According to lab measurements, Fe4N (face-centred B site, relative to iron metal, for Fe, 298 K) has an isomer shift of 0.28 mm/s.
According to lab measurements, NpO2 (relative to NpAl2, for Np) has an isomer shift of -6.1 mm/s.
In the laboratory, FeCO3 (siderite, against metallic Fe; octahedral Fe2+, for Fe, 298 K) shows an isomer shift of 1.24 mm/s.
In the laboratory, Fe2O3 (Ia-3, powder, β, bixbyite, against metallic iron, for Fe, 298 K) shows an isomer shift of 0.37 mm/s.
In the laboratory, AuTm (against Pt source; phase with quadrupole splitting, for Au, 4.2 K) shows an isomer shift of 7.58 mm/s.
According to lab measurements, Sn (I41/amd, β (white tin), relative to alpha-Sn, for Sn) has an isomer shift of 0.6 mm/s.
In the laboratory, Fe3O4 (spinel, B site Fe2.5+, relative to metallic Fe, for Fe, 298 K) shows an isomer shift of 0.66 mm/s.
According to lab measurements, Fe2O3 (R-3c, hematite, relative to Fe metal, for Fe, 77 K) has an isomer shift of 0.48 mm/s.
In the laboratory, SbCl3 (relative to InSb, for Sb, 4.2 K) shows an isomer shift of -5.9 mm/s.
In the laboratory, EuFeO3 (against alpha-Fe, for Fe, 298 K) shows an isomer shift of 0.35 mm/s.
In the laboratory, BaFeO4 (relative to alpha-Fe, for Fe, 300 K) shows an isomer shift of -0.87 mm/s.
In the laboratory, Sr2FeMoO6 (polycrystal, tetragonal double perovskite, against metallic iron; Fe on ordered site, annealed 1300 C, for Fe, 10 K) shows an isomer shift of 0.71 mm/s.
According to lab measurements, NpO2 (relative to NpAl2, for Np) has an isomer shift of -5.6 mm/s.
According to lab measurements, PtI2 (relative to 195Au in Pt metal source at 4.2 K, for Pt, 4.2 K) has an isomer shift of 0.58 mm/s.
According to lab measurements, SnH4 (relative to SnO2, for Sn, 77 K) has an isomer shift of 1.27 mm/s.
In the laboratory, AuGa2 (against Pt source at 4.2 K, for Au) shows an isomer shift of 4.45 mm/s.